Reported measurements

| formula | bond length [Å], measured |
|---|---|
| Y2Ti2O7 (Fd-3m, pyrochlore, for Y-O) | 2.1845 |